{"formula": "Ru", "source": "experimental", "work function [eV]": 4.7}
{"formula": "GaAs (film, (001) face, c(4x4) reconstruction)", "source": "experimental", "work function [eV]": 4.85}
{"formula": "YbB6 (extrapolated to 0 K; increases linearly with temperature)", "source": "experimental", "work function [eV]": 3.13}
{"formula": "LaB6 (mean value, thermionic emitter)", "source": "experimental", "work function [eV]": 2.7}
{"formula": "ReSi2 (298 K)", "source": "experimental", "work function [eV]": 3.94}
{"formula": "Nb ((100) face, bcc)", "source": "experimental", "work function [eV]": 4}
{"formula": "W18O49", "source": "experimental", "work function [eV]": 6.4}
{"formula": "Ta", "source": "experimental", "work function [eV]": 4.39}
{"formula": "TiC (apparent (Richardson) work function)", "source": "experimental", "work function [eV]": 3.35}
{"formula": "Th (Richardson constant b)", "source": "experimental", "work function [eV]": 3.3952}
{"formula": "Ir ((100) face, 5x1 reconstructed surface)", "source": "experimental", "work function [eV]": 5.95}
{"formula": "Cs (film, thick Cs layer on refractory metal)", "source": "experimental", "work function [eV]": 2.14}
{"formula": "W ((332) face, 78 K)", "source": "experimental", "work function [eV]": 4.41}
{"formula": "ScB2 (Richardson value, stabilized emission)", "source": "experimental", "work function [eV]": 2.8}
{"formula": "Ir (Fm-3m, fcc (A1))", "source": "experimental", "work function [eV]": 5.4}
{"formula": "InP (F-43m, zincblende)", "source": "experimental", "work function [eV]": 4.65}